Reported measurements

composition	resistivity (experimental) [μΩ cm]
Cu0.882Ni0.118 (solid solution, 11 wt% Ni)	15
W (600 K)	13
Li (bcc)	9.4
Ca70Al29.3Ag0.7 (amorphous, metallic glass)	270
VB2 (P6/mmm, AlB2 type)	23
C (film, graphite, conductivity; from 12.5 um polyimide film heat-treated at 3000 C, in the basal plane)	42
Hf (350 K)	41
Tm (along a, 298 K)	87
Cu (very pure, annealed, 293 K)	1.7
Fe0.856Ni0.144 (400 K)	37
LaS1.376 (cation-deficient R3-xS4 phase, metallic conduction, 773 K)	900
Ga (orthorhombic, along a, 293 K)	17
Pb (ideally pure element, intrinsic part, 150 K)	10
Au (bulk value, rounded)	2
K (bulk, 293 K)	7.3
Co (373 K)	9.3
Mg (hexagonal, 293 K)	4.5
Cu0.854Zn0.146 (85 wt% Cu, 300 K)	4.6
Al62Si3Cu20Co15 (decagonal quasicrystal, current along quasicrystalline direction, in the basal plane, 77 K)	270
Lu (295 K)	53
W (293 K)	5.3
LaSi2 (293 K)	236
W (near 273 K (temperature printed as 237 K))	4.9
Fe (ingot iron, 99.9+% purity)	9.5